Experimental results

According to lab measurements, TiHg (P4/mmm, L1_0) has a unit cell of a = 4.26 Å, c = 4.04 Å. In the laboratory, CuAsS (lautite) shows a unit cell of a = 3.78 Å, b = 5.47 Å, c = 11.47 Å.